By experiment, one obtains for Mo0.8W0.2 (polycrystal, for W, 1673 to 2673 K) a diffusion prefactor D0 of 1.7 cm²/s.